Lithium aluminum nitride (Li₃AlN₂) is a wide-gap material. Its band gap is 4.4 eV.

Li₂CdGeSe₄ is a semiconductor. Its band gap is around 2.5 eV.